Laboratory data

[measured] AgF2: Néel temperature = 163 K
[measured] GdCu (approximate): Néel temperature = 143.3 K
[measured] NdFeO3 (Pnma, ordering of Nd sublattice only): Néel temperature = 1.5 K
[measured] NiO (approximate): Néel temperature = 520 K
[measured] MnTe2 (Pa-3, pyrite): Néel temperature = 90.1 K
[measured] EuNi2As2: Néel temperature = 14 K
[measured] KNiF3 (cubic): Néel temperature = 246 K
[measured] HoMnO3 (hexagonal, Mn moments ordering, approximate): Néel temperature = 76 K
[measured] MnBr2(H2O)4: Néel temperature = 2.2 K
[measured] FeCl2 (R-3m, CdCl2 type, metamagnetic): Néel temperature = 23.5 K
[measured] Fe2SiO4 (Pnma, fayalite): Néel temperature = 66 K
[measured] Pt0.733Fe0.267 (approximate, (1/2 0 0) ordering): Néel temperature = 125 K
[measured] Mn3Rh: Néel temperature = 850 K
[measured] Hg2Ru2O7 (pyrochlore, coincides with metal-insulator transition): Néel temperature = 107 K
[measured] Dy3Ru4Al12 (P63/mmc, Gd3Ru4Al12 type): Néel temperature = 7 K
[measured] DyMnSi (P4/nmm, PbFCl type, approximate value): Néel temperature = 30 K
[measured] CeRu2Al10 (Cmcm, YbFe2Al10 type): Néel temperature = 27 K
[measured] NaMnCl3 (R-3, ilmenite type): Néel temperature = 7.6 K
[measured] Dy2O2S: Néel temperature = 5.85 K
[measured] Dy3Ga5O12 (Ia-3d, garnet): Néel temperature = 0.33 K
[measured] Fe0.91Co0.09S: Néel temperature = 620 K
[measured] PrBa2Cu3O7 (ordering of Cu moments): Néel temperature = 280 K
[measured] CrSe (P63/mmc, NiAs type): Néel temperature = 320 K
[measured] MnRhAs (powder): Néel temperature = 240.7 K
[measured] La2CuO4 (maximum observed): Néel temperature = 328 K
[measured] La1.9808Sr0.0192CuO4 (orthorhombic, onset of magnetic Bragg peak; static spin-density-wave order also appears below 30 K): Néel temperature = 140 K
[measured] YbMn6Ge6: Néel temperature = 480 K
[measured] FeF2 (bc tetragonal): Néel temperature = 79 K
[measured] Na2Fe5Si8O22(OH)2 (crocidolite): Néel temperature = 30 K
[measured] NdSe (Fm-3m, NaCl type): Néel temperature = 10.6 K
[measured] Ce (β (dhcp)): Néel temperature = 12.5 K
[measured] Fe0.741Mn0.259 (fcc): Néel temperature = 400 K